According to lab measurements, Zn has a heat of fusion of 7 kJ/mol. In the laboratory, Ti shows a heat of fusion of 15 kJ/mol. According to lab measurements, AlI3 has a heat of fusion of 16.7 kJ/mol. In the laboratory, I2 (Cmce, A14 (orthorhombic)) shows a heat of fusion of 15.77 kJ/mol. According to lab measurements, SiO2 has a heat of fusion of 8.5 kJ/mol. According to lab measurements, CaSO4 (β) has a heat of fusion of 28 kJ/mol. According to lab measurements, Kr (Fm-3m, fcc) has a heat of fusion of 1.64 kJ/mol. In the laboratory, Mg2P2O7 shows a heat of fusion of 134 kJ/mol. According to lab measurements, P4S7 has a heat of fusion of 36.61 kJ/mol. According to lab measurements, NbC (Fm-3m, B1) has a heat of fusion of 91.7 kJ/mol. According to lab measurements, ClF3 (solid) has a heat of fusion of 7.6 kJ/mol. In the laboratory, ZnCl2 shows a heat of fusion of 10 kJ/mol. In the laboratory, Pb shows a heat of fusion of 4.812 kJ/mol. According to lab measurements, MnCl2 has a heat of fusion of 37.6 kJ/mol. In the laboratory, ZnI2 shows a heat of fusion of 18.83 kJ/mol. In the laboratory, GeI4 shows a heat of fusion of 19.1 kJ/mol.